{"formula": "Ag (at 0.79-0.99 of melting point, for Cu)", "source": "measured", "activation energy of diffusion [eV]": 2}
{"formula": "Nb (bcc, below -50 C, small H concentration, for H)", "source": "measured", "activation energy of diffusion [eV]": 0.068}